Values from experiment

Measurements on Zr (polycrystal, for Zr, 1173 to 1473 K) yield an activation energy of diffusion of 105.3 kJ/mol. Measurements on Au (for Ag, 903 to 1283 K) yield an activation energy of diffusion of 168.3 kJ/mol. By experiment, one obtains for NiO (for Ni, 1013 to 1673 K) an activation energy of diffusion of 234.46 kJ/mol. By experiment, one obtains for Ta (bcc, for Ta, 1261 to 2993 K) an activation energy of diffusion of 423.6 kJ/mol. By experiment, one obtains for Mg (for In, along c, 747 to 906 K) an activation energy of diffusion of 143.4 kJ/mol. By experiment, one obtains for Zn (P63/mmc, hcp, for Zn) an activation energy of diffusion of 96 kJ/mol. By experiment, one obtains for Pt (polycrystal, for Co, 1023 to 1323 K) an activation energy of diffusion of 310.7 kJ/mol. By experiment, one obtains for Fe (Fm-3m, γ, approximate value, for N) an activation energy of diffusion of 144 kJ/mol.